Values from experiment

Se (grey, standard sublimation enthalpy to atoms) | experimental | cohesive energy 227 kJ/mol
Ag (standard atomisation enthalpy) | experimental | cohesive energy 289 kJ/mol
V (standard atomisation enthalpy at 298 K, 298.15 K) | experimental | cohesive energy 502 kJ/mol
Th (0 K) | experimental | cohesive energy 597 kJ/mol
V (enthalpy of atomisation) | experimental | cohesive energy 514 kJ/mol
Nb (enthalpy of atomization) | experimental | cohesive energy 724 kJ/mol
Al (atomisation enthalpy from standard state) | experimental | cohesive energy 330 kJ/mol
W (enthalpy of atomization at 25 C, 298 K) | experimental | cohesive energy 849 kJ/mol